| composition | heat of fusion [kJ/mol], measured |
|---|---|
| AlCl3 (C2/m, monoclinic, D0_15 type) | 34.5 |
| Ag2SO4 | 16.7 |